Values from experiment

According to lab measurements, ZrSiO4 (I41/a, scheelite) has a unit cell of a = 4.734 Å.
According to lab measurements, (La0.925Ba0.075)2CuO4 (orthorhombic) has a unit cell of b = 3.808 Å.